Experiment gives CaO (300 K) a bulk modulus of 111 GPa.

Experiment gives ZrSiO4 (I41/amd, zircon, linear P-V fit) a bulk modulus of 227 GPa.

Experiment gives ZnS (sphalerite, isothermal) a bulk modulus of 76.5 GPa.

Experiments find that SiC (ceramic, hot-pressed) has a bulk modulus of 217 GPa.

Experiments find that NH4I (8-coordinate, 8-coordinate polymorph) has a bulk modulus of 18.8 GPa.

Experiment gives Zn (P63/mmc, hcp) a bulk modulus of 59.8 GPa.

Experiment gives EuMnO3 (orthorhombic) a bulk modulus of 185 GPa.

Experiments find that MgF2 (α-PbO2 type) has a bulk modulus of 69 GPa.

Experiment gives Fe3O4 (Fd-3m, spinel, isothermal, second-order Birch-Murnaghan fit, 298 K) a bulk modulus of 187 GPa.

Experiments find that CaS has a bulk modulus of 64 GPa.

Experiment gives Al (Fm-3m, fcc, derived from single-crystal elastic constants, 298 K) a bulk modulus of 75.9 GPa.

Experiment gives RbI (Fm-3m, rock-salt) a bulk modulus of 10.5 GPa.

Experiments find that Sc (hcp, 298 K) has a bulk modulus of 58.4 GPa.

Experiments find that LiBr (isothermal) has a bulk modulus of 24.3 GPa.

Experiments find that Mg0.73Fe0.27O (ferropericlase, slightly cation-deficient, contains some Fe3+) has a bulk modulus of 158 GPa.

Experiment gives NaCl (800 K) a bulk modulus of 15.7 GPa.

Experiments find that MgGa2O4 (Fd-3m, spinel, derived from measured stiffnesses, 295 K) has a bulk modulus of 192 GPa.

Experiments find that CaTiO3 has a bulk modulus of 176 GPa.

Experiments find that GaP (F-43m, zincblende) has a bulk modulus of 88.2 GPa.

Experiment gives Al (adiabatic, 223 K) a bulk modulus of 77.907 GPa.

Experiment gives CsBr (adiabatic) a bulk modulus of 15.6 GPa.

Experiments find that KF has a bulk modulus of 31.8 GPa.

Experiment gives Sr (isothermal, 298 K) a bulk modulus of 12.08 GPa.

Experiment gives Mg2SiO4 (adiabatic, isotropic average, 1200 K) a bulk modulus of 112.9 GPa.

Experiments find that Mg0.9Fe0.1SiO3 (orthorhombic perovskite, isothermal, Birch-Murnaghan fit, 298 K) has a bulk modulus of 266 GPa.

Experiments find that Be2SiO4 (R-3, phenakite) has a bulk modulus of 201 GPa.

Experiments find that Al63Cu24Fe13 (powder, icosahedral quasicrystal, Vinet EOS fit, 298 K) has a bulk modulus of 109.4 GPa.

Experiment gives LiF a bulk modulus of 62.7 GPa.

Experiment gives Sn (293 K) a bulk modulus of 58.2 GPa.

Experiment gives Ho (measurement temperature between 1 and 300 K) a bulk modulus of 39.7 GPa.

Experiment gives H2 (solid, isothermal, 4 K) a bulk modulus of 0.166 GPa.

Experiment gives Tm (300 K) a bulk modulus of 44.4 GPa.